Laboratory data

Experiment gives Ta (bcc, monovacancy term of two-exponential fit, for Ta) a diffusion prefactor D0 of 0.018 cm²/s.

Experiments find that ZnS (middle temperature branch, for Zn, 1223 to 1303 K) has a diffusion prefactor D0 of 15000 cm²/s.

Experiments find that Na (for Na) has a diffusion prefactor D0 of 0.36 cm²/s.

Experiments find that Mo (for H, 1873 to 2573 K) has a diffusion prefactor D0 of 0.158 cm²/s.